Experimental results

compound, source, Vickers hardness [kgf/mm²]
SiC (ceramic), measured, 3500
"Pt0.933Fe0.067 (2 wt% solute, solution-treated and water-quenched)", measured, 114
CdTe (300 K), measured, 50
"Ca0.75Fe4Sb12 (Im-3, polycrystal, filled skutterudite, 94.9% dense, ball milled and hot pressed, 298 K)", measured, 467
"FeCoCrNi (polycrystal, fcc, load 1.961 N)", measured, 161.4
VB2 (HV 0.05 (50 gf load)), measured, 2100
Er, measured, 42
Mo (unstrained surface), measured, 170
"Te (30 g load, mean, natural coarse crystals)", measured, 54
"SiO2 (parallel to optical axis, 500 g load, along c)", measured, 1260
MnFe2O4 (jacobsite), measured, 734
Ru (annealed), measured, 220
"ZrO2 (ceramic, tetragonal (Y-TZP), yttria-stabilised)", measured, 1200
"Ag3AsS3 (proustite, natural mineral, mean of reported values)", measured, 119
"PbTe (Fm-3m, NaCl type)", measured, 46
B4C, measured, 3200
"Pt0.826Rh0.174 (annealed, 10 wt% Rh)", measured, 75
"PbS (galena, mean for natural mineral, range 56-116)", measured, 79
Si ((100) face), measured, 1000
Pt0.831Pd0.169 (10 wt% Pd), measured, 80
NbSi2 (HV 0.10 (100 gf load)), measured, 1050
Pd0.70Au0.25Rh0.05 (before hydrogen cycling), measured, 120
TaN (ε), measured, 1110
"ZrSi2 (orthorhombic, HV 0.1)", measured, 1030